{"formula": "Cs0.46Sn2.46Bi11.54Se20 (monoclinic)", "source": "measured", "unit cell": "a = 16.1 Å, b = 4.14 Å, c = 17.08 Å"}